Na8Sn2(Ge2S6)2
Band gap: 2.06 eV

Na2SrSnS4
Band gap: 3.12 eV

NaIn5S8
Band gap: 2.4 eV

Na2In2SiS6
Band gap: 3.27 eV